## (UO2)(MoO4)(H2O)4 (P21/c, umohoite, calculated from X-ray cell)
Measured results
density: 4.93 g/cm³